Experimental results

When Ca1.5GdTh0.5ZrFe4O12 (garnet, relative to alpha-Fe, octahedral site, for Fe, 298 K) is measured, the isomer shift is 0.404 mm/s.
Researchers measured Fe0.95C0.05 (martensite, against α-Fe; Fe nearest neighbour to octahedral C, for Fe) and found that its isomer shift is -0.03 mm/s.
When Na2TeO4(H2O)2 (vs 125I/Cu source, for Te, 80 K) is measured, the isomer shift is -0.95 mm/s.
Researchers measured BaCo0.2Zn0.2Ti0.4Fe11.2O19 (P63/mmc, polycrystal, M-type hexaferrite (magnetoplumbite), 12k'' component, alpha-Fe calibration, for Fe, 298 K) and found that its isomer shift is 0.35 mm/s.
Researchers measured Na2Fe5Si8O24H2 (riebeckite, relative to Fe foil, Fe2+ at M(1), for Fe, 298 K) and found that its isomer shift is 1.13 mm/s.
When Sb2O3 (orthorhombic, relative to 121Sb in SnO2, for Sb, 80 K) is measured, the isomer shift is -11.33 mm/s.
Researchers measured Fe2O3 (powder, maghemite, relative to alpha-Fe at room temperature, minor phase in magnetite powder, for Fe, 298 K) and found that its isomer shift is 0.32 mm/s.
Researchers measured Mn0.97Fe0.03Te2 (Pa-3, powder, pyrite, vs metallic iron at room temperature, for Fe, 293 K) and found that its isomer shift is 0.78 mm/s.
When Yb6Fe23 (relative to TmAl2 source, 170Yb, for Yb) is measured, the isomer shift is -0.31 mm/s.
Researchers measured MnTe2 (against 125I/Cu, for Te, 77.3 K) and found that its isomer shift is 0.2 mm/s.
When EuSe (151Eu, Eu2+, against Eu2O3, for Eu, 80 K) is measured, the isomer shift is -12.08 mm/s.
Researchers measured Tb5Fe2B6 (vs alpha-Fe, Fe1 6c site, for Fe, 80 K) and found that its isomer shift is 0.6 mm/s.
When AuSb2 (relative to 197Au in Pt source, for Au) is measured, the isomer shift is 2.29 mm/s.
Researchers measured TmFe4B (against alpha-Fe, 6i site, 1 B neighbour, for Fe, 300 K) and found that its isomer shift is -0.2 mm/s.
When Na2Fe(CN)5NO(H2O)2 (57Fe, against alpha-Fe at 300 K, for Fe) is measured, the isomer shift is -0.2576 mm/s.
Researchers measured Na6Sn2S7 (relative to BaSnO3 source at room temperature, for Sn, 77 K) and found that its isomer shift is 1.34 mm/s.
Researchers measured SnF2 (monoclinic, relative to α-Sn, for Sn) and found that its isomer shift is 1.45 mm/s.
When RbFeBr3 (relative to iron foil at 296 K, for Fe, 70 K) is measured, the isomer shift is 1.19 mm/s.
Researchers measured Li2.99Ti2.83Fe0.13O7 (Pnma, ramsdellite, vs alpha-Fe; octahedral Fe(II), 19% subspectrum; electrochemically lithiated, for Fe) and found that its isomer shift is 0.99 mm/s.
Researchers measured Fe(OH)2 (against alpha-Fe; dispersed on carbon electrode at -1.1 V, in 4 M KOH, for Fe) and found that its isomer shift is 1.1 mm/s.
When Ba0.5Dy0.5CoO3 (orthorhombic, low-energy line, 57Co-doped sample as source, against 310 stainless steel, for Fe, 580 K) is measured, the isomer shift is -0.11 mm/s.
Researchers measured I2 (129I, relative to ZnTe, for I, 100 K) and found that its isomer shift is 0.82 mm/s.
Researchers measured Mg0.36Fe0.34Ca0.30SiO3 (augite, against metallic iron, Fe2+ at M1 site, natural sample, for Fe, 77 K) and found that its isomer shift is 1.29 mm/s.
Researchers measured Al85Ni10Eu5 (amorphous, relative to EuF3; melt-spun glassy ribbon, for Eu, 297 K) and found that its isomer shift is -9.4 mm/s.
Researchers measured Fe (Fm-3m, fcc, relative to bcc Fe, for Fe) and found that its isomer shift is -0.08 mm/s.
When FeSi (ε (cubic), relative to α-Fe, for Fe, 298 K) is measured, the isomer shift is 0.279 mm/s.
Researchers measured YbB12 (against TmAl2, 170Yb, for Yb, 4.2 K) and found that its isomer shift is 0.038 mm/s.
Researchers measured CoSi (against alpha-Fe, absorber convention, 57Fe probe at Co site, for Fe) and found that its isomer shift is 0.26 mm/s.
Researchers measured Gd2FeSbO7 (Fd-3m, powder, pyrochlore, relative to alpha-Fe, for Fe, 298 K) and found that its isomer shift is 0.36 mm/s.
Researchers measured Eu0.17C (graphite intercalation compound, against EuF3, for Eu, 300 K) and found that its isomer shift is -11.7 mm/s.
When Fe0.005WO3 (relative to Fe metal, for Fe, 300 K) is measured, the isomer shift is 1.15 mm/s.
When SnF4 (relative to alpha-Sn, for Sn) is measured, the isomer shift is -2.5 mm/s.